Measured properties

| composition | electron mobility [cm²/(V s)], lab-measured |
|---|---|
| GaSb (77 K) | 10000 |
| InP (film, 1.6e+17 carriers per cm³, n-type epilayer grown by CBE, Hall) | 2277 |